Measured properties

Experiments find that Er (hexagonal close-packed, 273 K) has a heat capacity of 27.8 J/(mol K).
Experiment gives CuS (298 K) a heat capacity of 49.72 J/(mol K).
Experiments find that P (solid P4) has a heat capacity of 23.84 J/(mol K).
Experiment gives Ge (300 K) a heat capacity of 24 J/(mol K).
Experiment gives Rb (labelled c_v in source, 293 K) a heat capacity of 29.7 J/(mol K).
Experiments find that FeF2 (298 K) has a heat capacity of 68.12 J/(mol K).
Experiments find that CrSi2 (298 K) has a heat capacity of 58.8 J/(mol K).
Experiments find that Pt (fcc) has a heat capacity of 25.65 J/(mol K).
Experiments find that Ca (fcc, 298 K) has a heat capacity of 25 J/(mol K).
Experiments find that CuSO4 (α, 298 K) has a heat capacity of 98.9 J/(mol K).
Experiment gives Gd2(SO4)3(H2O)8 (monoclinic, 298 K) a heat capacity of 587.9 J/(mol K).
Experiments find that Tb (hcp, 298 K) has a heat capacity of 28.6 J/(mol K).
Experiments find that ZrCl3 (298 K) has a heat capacity of 96 J/(mol K).
Experiments find that AlN (298 K) has a heat capacity of 30 J/(mol K).
Experiment gives AgCN (298 K) a heat capacity of 67 J/(mol K).
Experiment gives NaBH4 (298 K) a heat capacity of 86.8 J/(mol K).